{"formula": "ZnTa2O6", "source": "experimental", "unit cell": "a = 4.702 Å, b = 17.094 Å, c = 5.07 Å"}
{"formula": "Gd2Fe17 (P63/mmc, powder, Th2Ni17 type, quenched)", "source": "experimental", "unit cell": "a = 8.496 Å, c = 8.345 Å"}
{"formula": "LaIn3S6 (orthorhombic)", "source": "experimental", "unit cell": "a = 4.06 Å, b = 11.84 Å, c = 21.35 Å"}
{"formula": "MgGd2Mn2Ge3O12 (Ia-3d, powder, garnet)", "source": "experimental", "unit cell": "a = 12.395 Å"}
{"formula": "Zn3BPO7 (β, hexagonal)", "source": "experimental", "unit cell": "a = 8.462 Å"}
{"formula": "Ca4Al2(OH)12SO4(H2O)6 (R-3, 294 K)", "source": "experimental", "unit cell": "a = 5.759 Å, c = 26.795 Å"}
{"formula": "Ba8Ga16Sn30 (I-43m, 5.5e+19 carriers per cm³, type-VIII clathrate, n-type, Sn-flux grown, Sn excess x = 30)", "source": "experimental", "unit cell": "a = 11.596 Å"}
{"formula": "MnS (fcc, 1773 K)", "source": "experimental", "unit cell": "a = 5.365 Å"}
{"formula": "Nb2C (hcp)", "source": "experimental", "unit cell": "a = 3.126 Å, c = 4.968 Å"}
{"formula": "CdBr2 (R-3m, CdCl2 type)", "source": "experimental", "unit cell": "c = 18.67 Å"}
{"formula": "NaBSi2O5(OH)2 (searlesite)", "source": "experimental", "unit cell": "b = 7.066 Å"}
{"formula": "CrVF5 (monoclinic, 298 K)", "source": "experimental", "unit cell": "a = 7.91 Å, b = 7.6 Å, c = 7.63 Å"}
{"formula": "SiC (6H, 298 K)", "source": "experimental", "unit cell": "a = 3.081 Å, c = 15.17 Å"}
{"formula": "Th (Im-3m, β, bcc A2, high-temperature phase, stable 1400-1690 °C)", "source": "experimental", "unit cell": "a = 4.11 Å"}
{"formula": "Zr7Ni10 (orthorhombic)", "source": "experimental", "unit cell": "b = 9.156 Å"}
{"formula": "CuY3SiS7 (hexagonal)", "source": "experimental", "unit cell": "a = 9.84 Å"}